Sr2Mn2O5 by measurement -> magnetic order antiferromagnetic